When ErMo6Se8 (Chevrel phase, complex magnetic structure) is measured, the magnetic order is antiferromagnetic.